Pt2Y is a metal, with no band gap.

Nb3Pt has a band gap of 0 eV. It is a metal.

For PtTh, the band gap is zero.

PtGa2 has no band gap: it is a metal.